| formula | monoclinic angle β [°], lab-measured |
|---|---|
| K2PbCu4O2(SO4)4 (eleomelanite, natural crystal with minor Ca) | 104.41 |
| (NH4)2UO2(SO4)2(H2O)2 (from crystal morphology) | 102 |
| NaBaB5O9 | 105.39 |
| ZnAl2(PO4)2(OH)2(H2O)3 (kleemanite) | 110.2 |
| CdEr4S7 (monoclinic, Y5S7 type) | 105.5 |
| Bi2(TeO3)2(SeO4) | 97.824 |
| XeN(SO2F)2Sb3F16 | 108.94 |
| GaTe (monoclinic, alternative cell setting with beta 45.4 deg) | 45.4 |